Values from experiment

[measured] InAs0.06Sb0.94 (film, epilayer on GaAs, residual strain, band tailing, optical absorption fit, 298 K): optical gap = 0.13 eV
[measured] Si0.434Ge0.566 (amorphous, film, hydrogenated (a-SiGe:H), Tauc gap, high microvoid density likely, Tauc plot): optical gap = 1.56 eV
[measured] SbTeI (E parallel to c, along c): optical gap = 1.25 eV
[measured] Al2O3 (film, Eu-doped and Ce,Tb-codoped double-layer film, approximate): optical gap = 5.63 eV